Laboratory data

Experiments find that Fe2(SO4)3 (P21/c, monoclinic, average of two Fe sites, for Fe, 298 K) has a quadrupole splitting of 0.29 mm/s.